Values from experiment

[experimental] Co2FeGe (Fm-3m, L2_1): Curie temperature = 981 K
[experimental] CuFe1.8Ga0.2O4 (quenched): Curie temperature = 679 K
[experimental] CoAl0.5Fe1.5O4 (Fd-3m, powder, spinel, ferrimagnetic Néel temperature): Curie temperature = 610 K
[experimental] Co (approximate value): Curie temperature = 1400 K
[experimental] NiPdF6 (R-3, LiSbF6 type): Curie temperature = 6 K
[experimental] NdRh6B4: Curie temperature = 4.9 K
[experimental] Y9Co7 (weak itinerant ferromagnet): Curie temperature = 4.5 K
[experimental] K2CuF4: Curie temperature = 6.32 K